KCl (Fm-3m, rocksalt (B1), to CsCl (B2) structure, 298 K) by measurement -> transition pressure 2.1 GPa